Measured properties

| formula | unit cell, experimental |
|---|---|
| SrGeO3 (triclinic) | a = 8.699 Å, b = 9.935 Å, c = 11.148 Å |
| PbHo3Nb6Cl15O6 (powder, cubic) | a = 13.921 Å |
| CoSeO3(H2O)2 (cobaltomenite) | a = 7.615 Å, b = 8.814 Å, c = 6.499 Å |
| Y4MgSi3O13 (P63/m, apatite) | a = 9.298 Å, c = 6.635 Å |